Laboratory data

Experiment gives Mn2Fe2Al2(PO4)4(OH)2(H2O)8 (rittmanite) a unit cell of a = 15.01 Å, b = 6.89 Å, c = 10.16 Å.
Experiments find that Sr10(V0.98Mn0.02O4)6F2 (P63/m, apatite) has a unit cell of a = 10.02 Å, c = 7.44 Å.
Experiment gives Nb3Br8 (α) a unit cell of c = 12.93 Å.
Experiments find that CaFe(SiO3)2 (diopside type, monoclinic) has a unit cell of a = 9.854 Å, b = 9.024 Å, c = 5.263 Å.
Experiments find that SrC2 (tetragonal, face-centred tetragonal cell, phase stable -90 to 370 C) has a unit cell of a = 5.82 Å, c = 6.69 Å.
Experiment gives I (orthorhombic, 298 K) a unit cell of a = 9.8 Å, b = 4.8 Å, c = 7.27 Å.
Experiments find that Ca9.75Y0.5(VO4)7 (R3c, powder, whitlockite type) has a unit cell of a = 10.81 Å, c = 37.895 Å.
Experiments find that HoAlO3 has a unit cell of a = 5.182 Å, b = 5.324 Å, c = 7.37 Å.
Experiment gives Na6Sn2Se7 (monoclinic) a unit cell of a = 9.71 Å, b = 11.193 Å, c = 16.064 Å.
Experiment gives Ca4OCl6 (P63mc) a unit cell of a = 9.07 Å, c = 6.86 Å.
Experiment gives PdMnTe (F-43m, C1_b half-Heusler, 298 K) a unit cell of a = 6.271 Å.
Experiment gives LiCd3 a unit cell of a = 3.09 Å, c = 4.9 Å.